Q: What density has been measured for NH4F (hexagonal, 298 K)?
A: 1000 kg/m³.

Task: give the experimental result for Al23O27N5 (Fd-3m, polycrystal, γ-AlON, cubic spinel structure).
Answer: density 3670 kg/m³

Task: give the experimental result for InP (F-43m, sphalerite).
Answer: density 4790 kg/m³

Task: give the experimental result for K (200 K).
Answer: density 882 kg/m³

Q: What density has been measured for Ti (commercially pure, grade 2)?
A: 4500 kg/m³.

Q: What density has been measured for KHSO4?
A: 2320 kg/m³.

Task: give the experimental result for Sn (β (white tin, tetragonal)).
Answer: density 7290 kg/m³

Q: What density has been measured for Th(SO4)2(H2O)9 (monoclinic, 298 K)?
A: 2770 kg/m³.

Q: What density has been measured for Sr2FeMoO6 (double perovskite)?
A: 5710 kg/m³.

Task: give the experimental result for MgO (900 K).
Answer: density 3490 kg/m³

Task: give the experimental result for Fe94Si6.
Answer: density 7650 kg/m³

Task: give the experimental result for Al2TiO5 (Cmcm, tialite).
Answer: density 3770 kg/m³

Task: give the experimental result for Sn (α, 293 K).
Answer: density 5770 kg/m³

Task: give the experimental result for CoFe2O4 (Fd-3m).
Answer: density 5190 kg/m³

Q: What density has been measured for Cu0.706Zn0.294 (293 K)?
A: 8520 kg/m³.

Q: What density has been measured for GeO2 (amorphous)?
A: 3600 kg/m³.